Measured properties

Mg2Zn11 (Mg2Cu6Al5 type) by measurement -> unit cell a = 8.55 Å
Na8Al6Si6O24Cl2 (sodalite) by measurement -> unit cell a = 8.91 Å